Values from experiment

Experiment gives B2O3 a melting point of 430 °C.
Experiment gives LiBH4 (hexagonal) a melting point of 275 °C.
Experiment gives W2Zr (Fd-3m, MgCu2 type, incongruent) a melting point of 2260 °C.
Experiment gives YSb a melting point of 2310 °C.
Experiment gives P4O10 (O-form, orthorhombic) a melting point of 562 °C.
Experiments find that Ca3Al2O6 (cubic, decomposes to Ca12Al14O33) has a melting point of 1539 °C.
Experiment gives Tl3PbCl5 a melting point of 407 °C.
Experiments find that AgBiS2 has a melting point of 810 °C.
Experiment gives N2H4(HCl) (orthorhombic) a melting point of 89 °C.
Experiment gives Pt0.442Rh0.558 (solidus) a melting point of 1950 °C.
Experiment gives Al (ITS-90 scale) a melting point of 660.32 °C.
Experiments find that Gd2SiO5 has a melting point of 1900 °C.